Laboratory data

Experiment gives AlSb (F-43m, zincblende) a spin-orbit splitting of the valence band of 0.68 eV. Experiments find that Ge (p-type, extrapolated to k = 0) has a spin-orbit splitting of the valence band of 0.28 eV. Experiments find that HgSe (F-43m, zinc blende, 12 K) has a spin-orbit splitting of the valence band of 0.45 eV. Experiment gives ZnS (F-43m, zinc blende) a spin-orbit splitting of the valence band of 0.072 eV. Experiment gives CdTe (cubic) a spin-orbit splitting of the valence band of 0.93 eV. Experiments find that ZnSe (F-43m, zinc blende, room temperature, 298 K) has a spin-orbit splitting of the valence band of 0.45 eV. Experiment gives CuInSe2 (I-42d, chalcopyrite, from interband transitions, quasi-cubic model, 77 K) a spin-orbit splitting of the valence band of 0.23 eV. Experiment gives Ge (zero-pressure value of fit to pressure data, 4 K) a spin-orbit splitting of the valence band of 0.294 eV. Experiment gives Kr (solid) a spin-orbit splitting of the valence band of 0.65 eV. Experiment gives GaAs (cubic) a spin-orbit splitting of the valence band of 0.341 eV. Experiments find that Ge (300 K) has a spin-orbit splitting of the valence band of 0.296 eV. Experiment gives Cd0.6Hg0.4Te (same value reported for Cd fraction 0.55 to 0.7) a spin-orbit splitting of the valence band of 0.8 eV. Experiments find that Kr (fcc, from splitting of the exciton doublet) has a spin-orbit splitting of the valence band of 0.69 eV. Experiments find that InAs (300 K) has a spin-orbit splitting of the valence band of 0.38 eV. Experiments find that CdS (P63mc, wurtzite) has a spin-orbit splitting of the valence band of 0.065 eV. Experiments find that InP (zinc blende) has a spin-orbit splitting of the valence band of 0.11 eV. Experiment gives AgInSe2 (I-42d, chalcopyrite, from measured transition energies via quasicubic model, 300 K) a spin-orbit splitting of the valence band of 0.3 eV. Experiment gives Ge (Fd-3m, diamond) a spin-orbit splitting of the valence band of 0.296 eV. Experiments find that CuGaSe2 (derived from A, B, C exciton energies) has a spin-orbit splitting of the valence band of 0.23 eV. Experiments find that KBr has a spin-orbit splitting of the valence band of 0.49 eV. Experiment gives Ne (fcc, from splitting of the exciton doublet) a spin-orbit splitting of the valence band of 0.09 eV. Experiment gives Ge (diamond) a spin-orbit splitting of the valence band of 0.28 eV. Experiments find that NaI has a spin-orbit splitting of the valence band of 1.17 eV. Experiments find that ZnSe (F-43m, zincblende, 0 K) has a spin-orbit splitting of the valence band of 0.43 eV.